Values from experiment

In the laboratory, CaY2(CO3)4(H2O)6 (at 589 nm, kimuraite-(Y), natural mineral, Y 75% of rare earths, middle principal value) shows a refractive index of 1.612.
In the laboratory, ZnTe (at 590 nm, zincblende) shows a refractive index of 3.1.
In the laboratory, C0.82H0.18 (amorphous, film, at 2000 nm, a-C:H, 86% sp3) shows a refractive index of 1.92.
According to lab measurements, NaCl (at 2000 nm) has a refractive index of 1.52.
According to lab measurements, In (film, at 1600 nm, 295 K) has a refractive index of 2.33.
According to lab measurements, CaF2 (at 60 nm) has a refractive index of 1.074.
In the laboratory, KBF4 (at 589 nm, least principal value, 298 K) shows a refractive index of 1.3239.
According to lab measurements, NaCaB5O7(OH)4(H2O)3 (P21/c, at 589 nm, probertite, least principal value) has a refractive index of 1.515.
According to lab measurements, InPS4 (at 508.6 nm, in the basal plane) has a refractive index of 2.4253.
According to lab measurements, SiO2 (amorphous, at 589 nm, fused quartz, 99.8% silica) has a refractive index of 1.459.
In the laboratory, PbCO3 (Pnma, at 589 nm, cerussite, greatest principal value) shows a refractive index of 2.0786.
According to lab measurements, GeO2 (P42/mnm, at 589 nm, rutile, least principal value) has a refractive index of 1.945.